Researchers measured ZrSiO4 (I41/amd, zircon, 4He, natural, radiation dose 4.7e17 alpha/g, for He, along c) and found that its activation energy of diffusion is 166 kJ/mol.

Researchers measured Ta (polycrystal, for S, 1970 to 2110 K) and found that its activation energy of diffusion is 293.1 kJ/mol.

Researchers measured MgO (polycrystal, Si-doped (about 2000 ppm), sintered at 1450 C, low-temperature region, volume diffusion, for O, 1613 to 1739 K) and found that its activation energy of diffusion is 279.4 kJ/mol.

When ZrSiO4 (I41/amd, zircon, nominally dry, for O) is measured, the activation energy of diffusion is 448 kJ/mol.

When PbSe (1e+18 carriers per cm³, p-type, for Pb, 673 to 1073 K) is measured, the activation energy of diffusion is 80 kJ/mol.

Researchers measured Ti (β, high-temperature term of two-exponential fit, for V, 1200 to 1820 K) and found that its activation energy of diffusion is 258 kJ/mol.

Researchers measured SrFeO3 (ceramic, chemical diffusion, oxygen-deficient (3-x), for O, 1063 to 1253 K) and found that its activation energy of diffusion is 110 kJ/mol.

Researchers measured Mg2SiO4 (forsterite, for O) and found that its activation energy of diffusion is 415 kJ/mol.

Researchers measured Cu2O (for Cu, 1073 to 1323 K) and found that its activation energy of diffusion is 151.14 kJ/mol.

Researchers measured Cu (for W) and found that its activation energy of diffusion is 226 kJ/mol.

When Fe (volume diffusion, 0-0.04% B, for B, 1223 to 1573 K) is measured, the activation energy of diffusion is 87.86 kJ/mol.

When Ni (chemical interdiffusion, 0-0.93 mol% Mo, for Mo, 1423 to 1673 K) is measured, the activation energy of diffusion is 288 kJ/mol.